Measured properties

formula	Young's modulus (lab-measured) [GPa]
W (298 K)	414
Au (polycrystal, hard-drawn)	81
Ce	30
MgAl2O4 (polycrystal, spinel, 293 K)	275
SiO2 (quartz)	103
ZrVTiNb	80
C (carbon whisker, along fibre axis)	965
CrN (film, arc ion plated coating, Poisson's ratio 0.25 assumed)	330
SiO2 (amorphous, fused silica, 1173 K)	81
Zr (P63/mmc, hcp, textured rod samples, in the basal plane, 273 K)	101
Al2O3 (ceramic, cutting-tool ceramic)	400
ZnO (1/s11E, constant field, in the basal plane)	127